| composition | defect level below the conduction band [eV], experimental |
|---|---|
| Si0.7Ge0.3 (radiation-induced, n-type P-doped, for P-vacancy pair) | 0.49 |